[measured] TeVO4 (beta, against Cu(I) source at 80 K, for Te, 80 K): isomer shift = 0.57 mm/s
[measured] FeOOH (goethite, relative to metallic iron; mineral in coal, for Fe, 298 K): isomer shift = 0.37 mm/s
[measured] KIO4 (129I, relative to ZnTe, for I, 80 K): isomer shift = -2.34 mm/s
[measured] Sn (β, against SnO2 source at 77 K, for Sn, 77 K): isomer shift = 2.55 mm/s
[measured] FeCl2(H2O)2 (relative to alpha-Fe, for Fe, 298 K): isomer shift = 1.03 mm/s
[measured] (Fe2O3)0.65(SrO)0.35 (amorphous, relative to α-Fe at room temperature, for Fe, 299 K): isomer shift = 0.31 mm/s
[measured] FeFe(CN)6 (high-spin Fe3+ site, relative to iron metal at room temperature, for Fe, 77 K): isomer shift = 0.5 mm/s
[measured] OsO4 (189Os 36.2 keV transition, relative to 189Ir metal source, for Os): isomer shift = -3.64 mm/s
[measured] KFeS2 (relative to metallic iron at 300 K, for Fe): isomer shift = 0.18 mm/s
[measured] Fe (α, against Pd(57Co) source at 298 K, for Fe, 4.2 K): isomer shift = -0.056 mm/s
[measured] Yb2S3 (relative to YbF2, 84 keV transition, for Yb): isomer shift = 0.362 mm/s
[measured] CaFeSi2O6 (pyroxene, against Fe metal; octahedral Fe2+, for Fe, 298 K): isomer shift = 1.19 mm/s
[measured] K4Fe(CN)6(H2O)3 (relative to alpha-Fe; sign converted from source to absorber convention, for Fe, 298 K): isomer shift = -0.045 mm/s
[measured] FeS2 (Pa-3, pyrite, relative to alpha-Fe; natural pyrite in sediment, for Fe, 298 K): isomer shift = 0.31 mm/s
[measured] Fe (α (bcc), against 57Co:Rh source at 4.2 K, residual α-Fe in hydrogen-loaded sample, for Fe, 4.2 K): isomer shift = -0.122 mm/s
[measured] FeNb0.4W0.6O4 (Fe2+ doublet, relative to Rh matrix, for Fe, 77 K): isomer shift = 1.08 mm/s